According to lab measurements, Dy2.333Pb0.5S4 (cubic) has a density of 6.831 g/cm³.

According to lab measurements, Am2O3 (Ia-3, cubic Mn2O3 type) has a density of 10.57 g/cm³.

In the laboratory, SiO2 (high quartz (β), phase stable only above 573 °C) shows a density of 2.53 g/cm³.

According to lab measurements, Cu2S (P21/c, chalcocite, calculated from X-ray cell) has a density of 5.8 g/cm³.